Reported measurements

[experimental] Mg (P63/mmc, hcp, along c, 273 K): resistivity = 3.47 μΩ cm
[experimental] Sn (electrodeposit, 293 K): resistivity = 11.5 μΩ cm
[experimental] Ni (298 K): resistivity = 6.89 μΩ cm
[experimental] Ni (polycrystal, annealed): resistivity = 7 μΩ cm
[experimental] La3Te4 (300 K): resistivity = 250 μΩ cm
[experimental] Pt (293 K): resistivity = 10.75 μΩ cm
[experimental] C12HNO3 (conductivity, in the basal plane, 298 K): resistivity = 2.5 μΩ cm
[experimental] Rh (polycrystal, wrought metal, 273 K): resistivity = 4.33 μΩ cm
[experimental] Au (conductivity, phonon-limited (ideal) part, 300 K): resistivity = 2.2 μΩ cm
[experimental] Th (α, 298 K): resistivity = 15.7 μΩ cm
[experimental] Rb (50 K): resistivity = 1.92 μΩ cm
[experimental] Be (273 K): resistivity = 2.78 μΩ cm
[experimental] TiSi2 (approximate): resistivity = 15 μΩ cm
[experimental] Mg0.991Al0.009 (1 wt% Al, 293 K): resistivity = 6.25 μΩ cm
[experimental] Ti0.744Al0.256 (polycrystal, annealed 330 h at 900 C, furnace cooled, 77.3 K): resistivity = 51 μΩ cm
[experimental] Cu0.979Ge0.021: resistivity = 9.2 μΩ cm